## GaAs (p-type, with Co)
Experimental results
Schottky barrier for holes: 0.61 eV

## Si ((100) face, p-type Si, approximate, with ErSi1.7)
Experimental results
Schottky barrier for holes: 0.78 eV

## GaAs (5e+16 carriers per cm³, p-type, contact baked at 90-120 C only, residual native oxide at interface, with Zn)
Experimental results
Schottky barrier for holes: 0.63 eV

## SiC (P63mc, 4H, p-type, before anneal, with Ti)
Experimental results
Schottky barrier for holes: 1.9 eV

## GaSb (with Au)
Experimental results
Schottky barrier for holes: 0.1 eV

## SiC (P63mc, (0001) face, 4H, p-type, contact annealed at 300 C, with Au)
Experimental results
Schottky barrier for holes: 1.6 eV

## Si ((001) face, laterally homogeneous, image-force corrected, with Sm)
Experimental results
Schottky barrier for holes: 0.8 eV

## GaAs (p-type, with Al)
Experimental results
Schottky barrier for holes: 0.5 eV

## InP (in hydrogen, with Ru)
Experimental results
Schottky barrier for holes: 0.85 eV

## GaAs (with Al)
Experimental results
Schottky barrier for holes: 0.62 eV

## InP (with Au, 300 K)
Experimental results
Schottky barrier for holes: 0.76 eV

## InP ((100) face, p-type, chemically etched surface, with Al, 300 K)
Experimental results
Schottky barrier for holes: 0.89 eV